{"formula": "SiO2 (quartz, soil constituent, 283 K)", "source": "experimental", "thermal conductivity [W/(m K)]": 8.8}
{"formula": "Ti (polycrystal, commercial purity, ASTM grade 1)", "source": "experimental", "thermal conductivity [W/(m K)]": 16}
{"formula": "GaN (film, from extrapolation of thermal resistances, uncertainty 33, 298 K)", "source": "experimental", "thermal conductivity [W/(m K)]": 182}
{"formula": "Ti (polycrystal, commercially pure, 88 K)", "source": "experimental", "thermal conductivity [W/(m K)]": 18}
{"formula": "C (polycrystal, graphite, 298 K)", "source": "experimental", "thermal conductivity [W/(m K)]": 108}
{"formula": "Si3N4 (ceramic, pressureless sintered, Y2O3-Nd2O3 additive, >95% dense, 298 K)", "source": "experimental", "thermal conductivity [W/(m K)]": 120}
{"formula": "Co3O4", "source": "experimental", "thermal conductivity [W/(m K)]": 13}
{"formula": "Cr2B5 (293 K)", "source": "experimental", "thermal conductivity [W/(m K)]": 18}